Measured properties

Researchers measured Au (treated as isotropic solid) and found that its shear modulus is 31 GPa.
Researchers measured Mg2SiO4 (polycrystal, orthorhombic, isotropic average from single-crystal data, 293 K) and found that its shear modulus is 81 GPa.
Researchers measured AgCl (Fm-3m, rock salt, Hill average of single-crystal elastic constants, 295 K) and found that its shear modulus is 7.9 GPa.
When TlCl (Pm-3m, CsCl type, Hill average from single-crystal constants, 300 K) is measured, the shear modulus is 9.2 GPa.
Researchers measured CuCl and found that its shear modulus is 8.9 GPa.
When SiO2 (amorphous, synthetic fused silica) is measured, the shear modulus is 31 GPa.
Researchers measured Al (cubic, 298 K) and found that its shear modulus is 26 GPa.
Researchers measured Cu (single-crystal modulus for specimen axis along the given direction, along [111]) and found that its shear modulus is 30 GPa.
Researchers measured SiO2 (P42/mnm, stishovite (rutile structure), isotropic average, 298 K) and found that its shear modulus is 220 GPa.
Researchers measured Pd0.775Cu0.06Si0.165 (amorphous, as-spun metallic glass ribbon) and found that its shear modulus is 34 GPa.
When Al2O3 (ceramic) is measured, the shear modulus is 167 GPa.
Researchers measured Sm0.91Y0.09S (Fm-3m, NaCl type, along [111]) and found that its shear modulus is 44 GPa.
When Pb (Voigt average from single-crystal elastic constants) is measured, the shear modulus is 10 GPa.
When Mn2SiO4 (Pnma, olivine, isotropic average, 298 K) is measured, the shear modulus is 54 GPa.
When Al (fcc) is measured, the shear modulus is 26 GPa.
Researchers measured SrTiO3 (Pm-3m, perovskite, cubic, Hill average of single-crystal constants, 298 K) and found that its shear modulus is 117 GPa.
Researchers measured Cu (Fm-3m, fcc) and found that its shear modulus is 45 GPa.
Researchers measured Fe0.94Si0.06 (cubic, Hill average from single-crystal moduli, 298 K) and found that its shear modulus is 81 GPa.
Researchers measured SiC (sublimed, 3.157 g/cm3) and found that its shear modulus is 181 GPa.
Researchers measured Bi (polycrystal) and found that its shear modulus is 13 GPa.
When UB2 is measured, the shear modulus is 130 GPa.
Researchers measured Mg65Cu25Tb10 (amorphous) and found that its shear modulus is 20 GPa.
When ZrSiO4 (zircon, isotropic average, nonmetamict, 298 K) is measured, the shear modulus is 109 GPa.
When SiO2 (ceramic, density 2.63 g/cm3) is measured, the shear modulus is 42 GPa.